Values from experiment

According to lab measurements, Sr0.7Nd0.3Al0.35Nb0.35Ga0.3O3 (cubic perovskite, at 10 kHz, 90 K) has a static permittivity of 23.
In the laboratory, FeSO4 (288 K) shows a static permittivity of 14.
According to lab measurements, NH4H2PO4 (along c, 298 K) has a static permittivity of 14.
In the laboratory, CsNO3 (at 500 kHz, in the basal plane, 298 K) shows a static permittivity of 9.4.
According to lab measurements, CaMg(CO3)2 (dolomite, radio frequencies, in the basal plane) has a static permittivity of 7.5.
In the laboratory, HBO2 (ceramic, II, microwave frequency, cold sintered, 94.5% dense) shows a static permittivity of 4.2.
In the laboratory, CaWO4 (scheelite, mineral, radio to microwave frequency, along c) shows a static permittivity of 9.5.
According to lab measurements, SiO2 (amorphous, fused quartz, at 1 MHz) has a static permittivity of 3.6.
According to lab measurements, Si3N4 (amorphous, film, approximate, gate dielectric) has a static permittivity of 7.5.
In the laboratory, Ba2Ti9O20 (ceramic, at 4 GHz, approximate) shows a static permittivity of 40.
According to lab measurements, SrLa4Ti4O15 (ceramic, microwave frequency, 98.9% dense) has a static permittivity of 44.
According to lab measurements, CdS (P63mc, wurtzite, directional average) has a static permittivity of 9.3.
According to lab measurements, CuCl (F-43m, zincblende) has a static permittivity of 7.3.
In the laboratory, ZnO (P63mc, wurtzite, in the basal plane) shows a static permittivity of 8.3.
According to lab measurements, Ba4Sm8.4Nd0.9333Ti18O54 (ceramic, at 3.75 GHz) has a static permittivity of 80.
In the laboratory, BaTiO3 (tetragonal 4mm, along c, 303 K) shows a static permittivity of 106.
According to lab measurements, Al2O3 (alumina, at 100 MHz) has a static permittivity of 9.8.
According to lab measurements, Eu2(WO4)3 (monoclinic, along c) has a static permittivity of 18.
According to lab measurements, Pb(Zn0.2933Nb0.5867Ti0.12)O3 (tetragonal, constant stress, poled along the measured direction, along [001]) has a static permittivity of 900.
In the laboratory, NaNO3 (at 200 kHz, 292 K) shows a static permittivity of 6.8.
In the laboratory, Ba(Gd0.5Ta0.5)O3 (ceramic, microwave) shows a static permittivity of 36.
According to lab measurements, Al23O27N5 (at 35 GHz, 296 K) has a static permittivity of 9.3.
According to lab measurements, GaSb (at 1 MHz, 298 K) has a static permittivity of 16.
According to lab measurements, Ge (at microwave frequencies) has a static permittivity of 16.